Reported measurements

## CuSiF6(H2O)4 (P21/c, for Cu-O)
Measured results
bond length: 1.97 Å

## Pu2C3 (I-43d, Pu2C3 type, for C-C)
Measured results
bond length: 1.39 Å